{"formula": "Sb2Tl7 (Im-3m, cubic)", "source": "experimental", "unit cell": "a = 11.59 Å"}
{"formula": "LaNiCo4 (P6/mmm, CaCu5 type)", "source": "experimental", "unit cell": "a = 5.085 Å, c = 3.988 Å"}
{"formula": "Cd0.193Mn0.807Se (Fm-3m, NaCl type, CdSe solubility limit at 1100 C)", "source": "experimental", "unit cell": "a = 5.501 Å"}
{"formula": "Bi0.95Zn0.05FeO3 (R3c, powder, nominal composition, Bi25FeO40 second phase present)", "source": "experimental", "unit cell": "a = 5.576 Å, c = 13.863 Å"}